Laboratory data

composition	microindentation hardness (lab-measured) [kgf/mm²]
ZrC0.97 (Fm-3m, B1)	2600
LiF	100